{"formula": "CaSO4(H2O)2 (gypsum, along b, 298 K)", "source": "measured", "linear thermal expansion coefficient [10⁻⁶/K]": 41.44}
{"formula": "CaZrO3", "source": "measured", "linear thermal expansion coefficient [10⁻⁶/K]": 10.3}